Reported measurements

## Mg2NiH4 (β, for H, 300 to 430 K)
Lab-measured results
activation energy of diffusion: 350 meV